Laboratory data

Measurements on Fe3(PO4)2(H2O)8 (at 589 nm, vivianite, increases as crystal turns blue by oxidation, middle principal value) yield a refractive index of 1.598.
Measurements on Mg2(B6O7(OH)6)2(H2O)9 (at 589 nm, mcallisterite, in the basal plane) yield a refractive index of 1.507.